Laboratory data

## Cu (polycrystal, annealed, 298 K)
Measured results
Poisson's ratio: 0.33

## Al2O3 (alumina)
Measured results
Poisson's ratio: 0.23

## Si3N4 (ceramic, sintered with additives)
Measured results
Poisson's ratio: 0.24

## Cu0.706Zn0.294 (298 K)
Measured results
Poisson's ratio: 0.34

## Mg (>99% pure)
Measured results
Poisson's ratio: 0.29

## Ag
Measured results
Poisson's ratio: 0.4

## CaCO3 (R-3c, polycrystal, calcite, quasi-isotropic average)
Measured results
Poisson's ratio: 0.32

## Dy (298 K)
Measured results
Poisson's ratio: 0.24

## CaCO3 (calcite)
Measured results
Poisson's ratio: 0.317

## TiC (ceramic, cubic)
Measured results
Poisson's ratio: 0.19

## Tm2O3 (293 K)
Measured results
Poisson's ratio: 0.292

## ZrC (polycrystal, cubic, isotropic average from single-crystal data, 293 K)
Measured results
Poisson's ratio: 0.196

## Mn3Al2Si3O12 (garnet, Hill average of single-crystal constants, 298 K)
Measured results
Poisson's ratio: 0.274

## B4C (ceramic, density 2.52 g/cm3)
Measured results
Poisson's ratio: 0.17

## Mo (typical handbook value, wrought metal, 298 K)
Measured results
Poisson's ratio: 0.32

## Si3N4 (ceramic, hot-pressed)
Measured results
Poisson's ratio: 0.24

## Ta (300 K)
Measured results
Poisson's ratio: 0.341

## CsCl
Measured results
Poisson's ratio: 0.27

## Al (annealed, 298 K)
Measured results
Poisson's ratio: 0.33

## KCl
Measured results
Poisson's ratio: 0.29

## GaP (along [100])
Measured results
Poisson's ratio: 0.307

## ZrO2 (ceramic, sintered, approximate, 298 K)
Measured results
Poisson's ratio: 0.25

## Pt (cast)
Measured results
Poisson's ratio: 0.377

## Cr
Measured results
Poisson's ratio: 0.207

## MgO (ceramic, density 3.506 g/cm3, 298 K)
Measured results
Poisson's ratio: 0.163

## TiB2 (ceramic, 6.0 um grains, density 4.46 g/cm3)
Measured results
Poisson's ratio: 0.1

## Gd3Ga5O12 (Ia-3d, garnet)
Measured results
Poisson's ratio: 0.28

## KF
Measured results
Poisson's ratio: 0.28

## Ba8Ni3Si43 (clathrate, 298 K)
Measured results
Poisson's ratio: 0.22

## CaF2 (fluorite, isotropic polycrystalline average)
Measured results
Poisson's ratio: 0.29

## SiC (ceramic, sintered, 298 K)
Measured results
Poisson's ratio: 0.16

## Si3N4 (ceramic, bearing-grade sintered ceramic with grain-boundary phase)
Measured results
Poisson's ratio: 0.29